Measured properties

- Mn2N (Pbcn, ξ-Fe2N type): magnetic order (lab-measured) antiferromagnetic